According to lab measurements, LaTe (Fm-3m, NaCl type) has a melting point of 1720 °C. In the laboratory, FXeOSO2F (orthorhombic, melts with slow decomposition) shows a melting point of 36.6 °C. According to lab measurements, HfSi has a melting point of 2099 °C. In the laboratory, SrCl2(H2O)6 shows a melting point of 61 °C. In the laboratory, Fe (delta (bcc), 99.9+% purity) shows a melting point of 1536.5 °C. In the laboratory, FeAs shows a melting point of 1020 °C. In the laboratory, CaAl2Si2O8 (anorthite, nitrogen gas thermometer scale) shows a melting point of 1549.5 °C. In the laboratory, SO2Cl2 shows a melting point of -54 °C. According to lab measurements, S4N2 has a melting point of 23 °C. In the laboratory, Li3N (hexagonal) shows a melting point of 815 °C. In the laboratory, SbAs (hexagonal, approximate) shows a melting point of 680 °C. In the laboratory, IF5 shows a melting point of 9.43 °C. According to lab measurements, Cr23C6 (cubic) has a melting point of 1520 °C. In the laboratory, Fe shows a melting point of 1550 °C. According to lab measurements, Zn(NO3)2(H2O)2 has a melting point of 54 °C. According to lab measurements, BiI3 has a melting point of 408.6 °C.